Experimental results

compound, source, piezoelectric coefficient d32 [pC/N]
BaTiO3, measured, -77
NH4B5O8(H2O)4, measured, -1.9
LiGaO2, measured, -2.4
Gd2(MoO4)3, measured, 0.2
Ba2NaNb5O15 (orthorhombic 2mm), measured, -6
"Ba2NaNb5O15 (orthorhombic, 296 K)", measured, -6